Experimental results

KCl (at 61.68 nm) | measured | extinction coefficient 0.495
TiO2 (P42/mnm, at 266 nm, rutile, bulk, along c, 298 K) | measured | extinction coefficient 2.9
GaAs (at 619.8 nm, intrinsic, 298 K) | measured | extinction coefficient 0.211
Fe2O3 (at 589 nm, hematite) | measured | extinction coefficient 0.27
TiN (at 650 nm) | measured | extinction coefficient 2.9
MgF2 (at 92 nm) | measured | extinction coefficient 0.42
Ge (at 1240 nm) | measured | extinction coefficient 0.0809
InAs (at 1550 nm) | measured | extinction coefficient 0.21
Ag (film, at 560 nm, approximate) | measured | extinction coefficient 3.45
Ag (film, at 700 nm, evaporated) | measured | extinction coefficient 4.62
Ag (at 193 nm) | measured | extinction coefficient 1.18
Cr (at 588 nm, polished bulk mirror) | measured | extinction coefficient 4.52